Experimental results

By experiment, one obtains for ZnSb (99.9999% pure initial material, 150 K) a thermal conductivity of 5.2 W/(m K).
By experiment, one obtains for B4C (ceramic, density 2408 kg/m3, 294 K) a thermal conductivity of 26.7 W/(m K).
By experiment, one obtains for KF (polycrystal, pressed at 8000 atm, 273 K) a thermal conductivity of 7.1 W/(m K).
By experiment, one obtains for Ta2AlC (211 MAX phase, 1300 K) a thermal conductivity of 26 W/(m K).
By experiment, one obtains for Cu (residual resistivity ratio 300, 300 K) a thermal conductivity of 397.9 W/(m K).
Measurements on Mo (bcc, 1773 K) yield a thermal conductivity of 82 W/(m K).
Measurements on Al67.7Pd23.2Re9.1 (icosahedral quasicrystal, 298 K) yield a thermal conductivity of 0.86 W/(m K).
Measurements on LaPO4 (P21/c, ceramic, monazite, corrected to full density, 1273 K) yield a thermal conductivity of 1.3 W/(m K).